Experimental results

When C (ceramic, graphite, 298 K) is measured, the thermal conductivity is 230 W/(m K).
Researchers measured Pd (solid at melting point, 1825 K) and found that its thermal conductivity is 99 W/(m K).
Researchers measured Zn0.5Mg0.5Ga2O4 (spinel, 298 K) and found that its thermal conductivity is 10 W/(m K).
Researchers measured AlN (ceramic, >99.6% pure, 373 K) and found that its thermal conductivity is 130 W/(m K).
Researchers measured BN (ceramic, hot-pressed, perpendicular to pressing direction, 773 K) and found that its thermal conductivity is 30 W/(m K).
Researchers measured Y3Al5O12 and found that its thermal conductivity is 10 W/(m K).
When CaB6 (ceramic, pressed and sintered, 298 K) is measured, the thermal conductivity is 23 W/(m K).
Researchers measured Ge (500 K) and found that its thermal conductivity is 34 W/(m K).
Researchers measured Al2O3 (ceramic, 99% pure, density 3.83 g/cm3, 293 K) and found that its thermal conductivity is 29 W/(m K).
Researchers measured Hf (400 K) and found that its thermal conductivity is 22 W/(m K).
When LiF (vacuum grown, 307 K) is measured, the thermal conductivity is 12 W/(m K).
Researchers measured Ga2O3 (β, undoped, Czochralski-grown, along [-201], 298 K) and found that its thermal conductivity is 15 W/(m K).
When Eu2O3 (298 K) is measured, the thermal conductivity is 2.2 W/(m K).
When Sn (superconducting state, typical, depends on purity, 1 K) is measured, the thermal conductivity is 150 W/(m K).
When Tl2SnTe5 (tetragonal, 298 K) is measured, the thermal conductivity is 0.5 W/(m K).
Researchers measured SiC (α, hexagonal, in the basal plane) and found that its thermal conductivity is 490 W/(m K).